formula	density (experimental) [g/cm³]
Al2SiO5 (Pnma, sillimanite, specific gravity)	3.2
Zn0.5Ni0.5Fe2O4 (Fd-3m, ceramic, spinel, X-ray density, 298 K)	5.3
FeS (α, hexagonal, 298 K)	4.7
Pm (P63/mmc, α-La type, 298 K)	7.3
Gd (293 K)	7.9
CuS (covellite, synthetic)	4.7
PrBa2HfO5.5 (Fm-3m)	7.3
CaCO3 (Pnma, aragonite, from specific gravity of mineral)	3
SiO2 (amorphous, film, sputtered)	2.2
Ba (Im-3m, bcc)	3.6
Pb8Mn(Si2O7)3 (R-3c, barysilite, calculated from X-ray cell)	6.8
Sb2S3 (stibnite, given as specific gravity)	4.6
FeS (P63/mmc, troilite, calculated from X-ray cell)	4.8
Ag2S (β, cubic)	7.2
Mg(UO2)2(P0.818As0.182O4)2(H2O)10 (saléeite, natural mineral, As:P = 1:4.5)	3.3
Lu3Al5O12 (garnet)	6.7
BaCo0.5Ti0.5Fe11O19 (powder)	5.3
CuCl	4.1
Re (rounded to integer)	21
Si3N4 (ceramic, sintered with oxide additives)	3.2
Ca2As2O7(H2O)3 (haidingerite)	3
NbO2 (tetragonal, rutile type)	5.9
Yb (phase stable above 789 C)	6.5
NH4H2PO4	1.8
MnF2(H2O)(NH3)5 (298 K)	1.5
TaF5 (monoclinic)	5.1
Zr6B311 (theoretical density)	2.6
FeCl2(H2O)2 (monoclinic, 298 K)	2.4
DyCl3	3.6
CaI2 (288 to 298 K)	4
Bi6O7FCl3 (Pnma)	8.3
MoO2.4F0.6 (Pm-3m, ReO3 type, observed density)	4.1